compound, source, refractive index
"NaNO3 (at 589 nm, along c)", lab-measured, 1.3
"CdS (P63mc, at 1150 nm, wurtzite, in the basal plane)", lab-measured, 2.3
"Al3(OH)3(PO4)2(H2O)5 (at 589 nm, wavellite, greatest principal value)", lab-measured, 1.6
"Cu(UO2)2(PO4)2(H2O)12 (at 589 nm, least principal value)", lab-measured, 1.6
"BeO (P63mc, at 589 nm, bromellite, in the basal plane)", lab-measured, 1.7
"KH2AsO4 (I-42d, greatest principal value)", lab-measured, 1.6
Al (at 4762 nm), lab-measured, 6.8
"MgCl2(H2O)6 (at 589 nm, middle principal value)", lab-measured, 1.5
"MgCO3(H2O)5 (at 589 nm, lansfordite, natural crystals from Atlin, greatest principal value)", lab-measured, 1.5
"HgS (at 589.3 nm, cinnabar, in the basal plane)", lab-measured, 2.9
"MnCO3 (at 589 nm, rhodochrosite, mean index)", lab-measured, 1.7
"Al7(BO3)(SiO4)3O3 (at 589 nm, dumortierite, natural massive gem material, greatest principal value)", lab-measured, 1.7
"CoErF5 (at 589 nm, greatest principal value)", lab-measured, 1.6
"SnO2 (P42/mnm, at 589 nm, cassiterite, in the basal plane)", lab-measured, 2
"Ba2NaNb5O15 (at 457.9 nm, along a)", lab-measured, 2.4
BeO (bromellite), lab-measured, 1.7
"BaB2O4 (R3c, at 404.16 nm, β, in the basal plane)", lab-measured, 1.7
"ZnO (at 598 nm, bulk)", lab-measured, 2
"CaSiO3 (P21/c, at 589 nm, wollastonite-2M (parawollastonite), greatest principal value)", lab-measured, 1.6
"CaF2 (Fm-3m, at 589 nm, fluorite, brown natural crystal)", lab-measured, 1.4
"TiO2 (powder, rutile, average over directions)", lab-measured, 2.8
NaF, lab-measured, 1.3
"NaCl (Fm-3m, at 358.702 nm, rock salt, in air)", lab-measured, 1.6
"NaAl(SO4)2(H2O)11 (C2/c, at 589 nm, mendozite, middle principal value)", lab-measured, 1.5
"CaMgSi2O6 (C2/c, at 656.3 nm, diopside, natural crystal from Ala, not iron-free, greatest principal value)", lab-measured, 1.7
"K2Hg(SCN)4 (at 589 nm, middle principal value)", lab-measured, 1.8
"MgAl2O4 (Fd-3m, spinel, isotropic)", lab-measured, 1.7
"Ca4Al6Si6O25 (at 589 nm, meionite, mean of the principal indices)", lab-measured, 1.6
"Tl2Co(SeO4)2(H2O)6 (at 589 nm, greatest principal value)", lab-measured, 1.7
CaMoO4 (in the basal plane), lab-measured, 1.9
"KI (at 546 nm, 293 K)", lab-measured, 1.7
"SrMoO4 (I41/a, Nd-doped laser crystal, in the basal plane)", lab-measured, 1.9